Values from experiment

[measured] Y2SiO5: melting point = 1980 °C
[measured] RbMnBr3 (congruent): melting point = 452 °C
[measured] Yb2O3: melting point = 2420 °C
[measured] KBe2F5: melting point = 353 °C
[measured] CsBr (CsCl type): melting point = 639 °C
[measured] NaHS (melts to a black liquid): melting point = 350 °C
[measured] Sb2Te3: melting point = 621.6 °C
[measured] BaCrO4 (orthorhombic): melting point = 1380 °C
[measured] IF7 (triple point, slightly above 1 atm): melting point = 6.45 °C
[measured] Cu3P (hexagonal): melting point = 1023 °C
[measured] K3GdF6 (congruent): melting point = 997 °C
[measured] VCl2 (P-3m1, CdI2 type): melting point = 1350 °C
[measured] Al12Mg17: melting point = 460 °C
[measured] Ge4SbTe5 (approximate, DTA melting peak on heating): melting point = 690 °C
[measured] LaCl3: melting point = 855 °C
[measured] CsOH: melting point = 343 °C
[measured] H2SO4 (congruent): melting point = 10.37 °C
[measured] NiSi (MnP type): melting point = 992 °C
[measured] SiO2 (cristobalite, quartz heated, cristobalite stable up to melting): melting point = 1710 °C
[measured] H2SO4(H2O) (congruent): melting point = 8.6 °C
[measured] CaCl2(H2O)4 (incongruent): melting point = 45.3 °C
[measured] Y3Fe5O12: melting point = 1582 °C
[measured] Na2MoO4: melting point = 689 °C
[measured] Cs2LiLaBr6 (Fm-3m, cubic elpasolite, doped with 5 mol% Ce3+): melting point = 488 °C